Values from experiment

By experiment, one obtains for FeB (orthorhombic) a unit cell of a = 4.061 Å, b = 5.506 Å, c = 2.952 Å.